Values from experiment

- Cd (99.9% Cd, 298.16 K): heat capacity (measured) 26 J/(mol K)